Reported measurements

Experiment gives FeAs (westerveldite, 298.15 K) a formation enthalpy of -44 kJ/mol. Experiment gives Mg3Cd (P63/mmc, DO19) a formation enthalpy of -23 kJ/mol. Experiment gives SiO2 (amorphous, vitreous, 298 K) a formation enthalpy of -903 kJ/mol. Experiments find that MnBr2 (298 K) has a formation enthalpy of -379 kJ/mol. Experiment gives Lu2O3 a formation enthalpy of -1900 kJ/mol. Experiment gives SrI2 (298 K) a formation enthalpy of -567 kJ/mol. Experiment gives PtI3 (298 K) a formation enthalpy of -36 kJ/mol. Experiments find that TlBr3 (298 K) has a formation enthalpy of -247 kJ/mol. Experiment gives ReO2 (298 K) a formation enthalpy of -449 kJ/mol. Experiments find that PrSi2 has a formation enthalpy of -184 kJ/mol. Experiment gives CeC2 (298 K) a formation enthalpy of -89 kJ/mol. Experiment gives SiO2 (alpha-quartz, 298 K) a formation enthalpy of -908 kJ/mol. Experiments find that NaI (cubic, 298 K) has a formation enthalpy of -290 kJ/mol. Experiment gives CNI (298 K) a formation enthalpy of 169 kJ/mol. Experiment gives In2Se3 (α, 298.15 K) a formation enthalpy of -344 kJ/mol. Experiment gives ZnS (P63mc, wurtzite, 298 K) a formation enthalpy of -193 kJ/mol. Experiment gives PbO (298 K) a formation enthalpy of -219 kJ/mol. Experiment gives MoCl2 a formation enthalpy of -289 kJ/mol. Experiment gives SiC (hexagonal α, 298 K) a formation enthalpy of -72 kJ/mol. Experiment gives Na2Mo2O7 (298 K) a formation enthalpy of -2250 kJ/mol. Experiment gives AgI (298 K) a formation enthalpy of -62 kJ/mol. Experiment gives Sr2U3O11 (298.15 K) a formation enthalpy of -5240 kJ/mol. Experiments find that PdH0.59 has a formation enthalpy of -11 kJ/mol. Experiments find that CoBr2 (hexagonal, 298 K) has a formation enthalpy of -216 kJ/mol.